Measured properties

## Al (298 K)
Measured results
elastic constant C11: 108 GPa

## Al2O3 (R-3c, α (sapphire))
Measured results
elastic constant C11: 496 GPa

## Sn (white, 300 K)
Measured results
elastic constant C11: 72.3 GPa

## ZnO (hexagonal, class 6mm)
Measured results
elastic constant C11: 209.7 GPa

## GaP (293 K)
Measured results
elastic constant C11: 142 GPa

## GaAs (cubic, 298 K)
Measured results
elastic constant C11: 119 GPa

## KAlSi3O8 (monoclinic, unique axis along z)
Measured results
elastic constant C11: 66 GPa

## BaO (cubic, 298 K)
Measured results
elastic constant C11: 122 GPa